- MgCl2(H2O)6 (monoclinic, 298 K): density (experimental) 1.56 g/cm³
- Pb6(SO4)F10 (pseudograndreefite, orthorhombic): density (experimental) 7 g/cm³
- C (Fd-3m, diamond, specific gravity, synthetic): density (experimental) 3.5 g/cm³
- Ag4P2S7 (C2/c, monoclinic, X-ray density): density (experimental) 4.36 g/cm³
- W (bcc, 298 K): density (experimental) 19.4 g/cm³
- Pb5(PO4)3Cl (P63/m, pyromorphite): density (experimental) 7.04 g/cm³
- Zr: density (experimental) 6.586 g/cm³
- Na2Si22O41(OH)8(H2O)6 (kenyaite, calculated from X-ray cell): density (experimental) 2.46 g/cm³
- PbFe6(SO4)4(OH)12 (R-3m, plumbojarosite, specific gravity): density (experimental) 3.7 g/cm³
- Na2Al2Si3O10(H2O)2 (natrolite, calculated from X-ray cell and analysis): density (experimental) 2.26 g/cm³
- BaTiO3 (with 0.45 wt% Fe2O3): density (experimental) 6.02 g/cm³
- CdF2 (293 K): density (experimental) 6.382 g/cm³
- S (molecular S8): density (experimental) 2.07 g/cm³
- Ta2C (hcp): density (experimental) 14.86 g/cm³
- Pu (Fm-3m, δ, fcc, high-temperature phase): density (experimental) 15.92 g/cm³
- Rh3Ge4: density (experimental) 8.5 g/cm³
- BaNa4Ti2B2Si10O30 (C2/m, leucosphenite, calculated from unit cell): density (experimental) 3.103 g/cm³
- CaSi2 (298 K): density (experimental) 2.5 g/cm³
- YB4 (P4/mbm, UB4 type, grown in Al flux): density (experimental) 4.29 g/cm³
- PbGe4O9 (otjisumeite, calculated from X-ray cell): density (experimental) 5.77 g/cm³
- (Fe0.17Mg0.72Ca0.11)3Al2Si3O12 (Ia-3d, garnet): density (experimental) 3.67 g/cm³
- Cs2MnBr4 (Pnma, orthorhombic): density (experimental) 3.92 g/cm³
- Fe (cubic): density (experimental) 7.87 g/cm³
- Cu10Pd74.16Si15.84 (amorphous): density (experimental) 10.42 g/cm³
- KPtCl3(NH3)(H2O) (Cmc21, X-ray density): density (experimental) 3.19 g/cm³
- MoF3 (R-3c, powder, VF3 type, rhombohedral): density (experimental) 4.5 g/cm³
- BaPd5 (P6/mmm, CaCu5 type, X-ray density): density (experimental) 9.66 g/cm³
- BaGa2GeSe6 (trigonal, X-ray density): density (experimental) 5.201 g/cm³
- NaMg3Cr6(BO3)3Si6O18(OH)4 (chromdravite (tourmaline), average for natural mineral): density (experimental) 3.4 g/cm³
- MnNb2O6 (Pbcn, columbite): density (experimental) 5.26 g/cm³
- MgPdCl4(H2O)6 (hexagonal): density (experimental) 2.12 g/cm³
- Mn9(OH)9(H2O)2(AsO3)(AsO4)2 (Pnma, synadelphite, X-ray density): density (experimental) 3.58 g/cm³